Measured properties

Task: give the experimental result for Ni0.647Fe0.335Mo0.018 (3Mo-65Ni-Fe wt%).
Answer: Curie temperature 520 °C

Task: give the experimental result for BaFe12O19 (approximate, quoted for hexagonal hard ferrites).
Answer: Curie temperature 450 °C

Task: give the experimental result for Mn4N (cubic).
Answer: Curie temperature 470 °C

Task: give the experimental result for Mg1.35Fe1.3Sn0.35O4 (Fd-3m, spinel, quenched from 900 C).
Answer: Curie temperature -10 °C

Task: give the experimental result for Fe (soft iron, commercial purity).
Answer: Curie temperature 770 °C

Task: give the experimental result for MgMn0.45Sn0.15Fe1.4O4 (ceramic).
Answer: Curie temperature 160 °C

Q: What Curie temperature has been measured for Fe3O4 (magnetite, inverse spinel)?
A: 580 °C.

Task: give the experimental result for MnAs (ferromagnetic to reported antiferromagnetic state).
Answer: Curie temperature 45 °C

Task: give the experimental result for Ba2Fe30O46 (X-type hexagonal ferrite).
Answer: Curie temperature 400 °C

Q: What Curie temperature has been measured for Ni (approximate value)?
A: 350 °C.

Q: What Curie temperature has been measured for Sr2CrMoO6 (perovskite)?
A: 200 °C.

Q: What Curie temperature has been measured for Co0.974Nb0.026 (4 wt% Nb, solid solution limit)?
A: 1030 °C.

Task: give the experimental result for Fe7S8 (4c monoclinic pyrrhotite, approximate; beta-transition, coincides with vacancy disordering).
Answer: Curie temperature 310 °C

Q: What Curie temperature has been measured for Cu0.4Fe2.6O4 (spinel)?
A: 550 °C.

Task: give the experimental result for Ni0.5Fe0.5 (nominal 50% Ni).
Answer: Curie temperature 470 °C